Laboratory data

When AgF (Fm-3m, NaCl structure) is measured, the zone-centre TO phonon is 5.1 THz. Researchers measured Si (Raman frequency, rounded) and found that its zone-centre TO phonon is 15 THz. When C (diamond, Raman frequency, rounded) is measured, the zone-centre TO phonon is 40 THz. When GaP (cubic) is measured, the zone-centre TO phonon is 10.97 THz. When ZnS is measured, the zone-centre TO phonon is 8.22 THz. Researchers measured NaCl (film, transmission minimum of 0.17 um film) and found that its zone-centre TO phonon is 4.9 THz. When ZnO is measured, the zone-centre TO phonon is 11.8 THz. Researchers measured AlAs (cubic) and found that its zone-centre TO phonon is 10.8 THz. When Si is measured, the zone-centre TO phonon is 15.69 THz. When MgO (Fm-3m, rocksalt, 8 K) is measured, the zone-centre TO phonon is 12.23 THz. When SiC is measured, the zone-centre TO phonon is 23.9 THz. Researchers measured ZnTe (given as lowest optical phonon mode) and found that its zone-centre TO phonon is 5.3 THz. Researchers measured Ge (Fd-3m, diamond, degenerate LO/TO mode, 300 K) and found that its zone-centre TO phonon is 9.02 THz.